Laboratory data

[experimental] Si (amorphous, film, undoped a-Si:H, 10 at.% H, capacitively coupled glow discharge, deuterium tracer, for H): activation energy of diffusion = 1.4 eV
[experimental] Mg2SiO4 (MgO buffered, for Si, 1593 to 1953 K): activation energy of diffusion = 3.9 eV
[experimental] Si0.95Ge0.05 (for Ge, 1153 to 1523 K): activation energy of diffusion = 4.77 eV
[experimental] Ti (P63/mmc, α, 0-1.5 at.% C, for C, 973 to 1153 K): activation energy of diffusion = 1.89 eV
[experimental] Si (self-diffusion, intrinsic, for Si, 1383 to 1573 K): activation energy of diffusion = 5.13 eV
[experimental] Al (self-diffusion, for Al): activation energy of diffusion = 1.5 eV
[experimental] W (Im-3m, bcc, lattice self-diffusion, for W): activation energy of diffusion = 6.08 eV
[experimental] SiO2 (amorphous, film, from ion drift mobility, for Li): activation energy of diffusion = 0.47 eV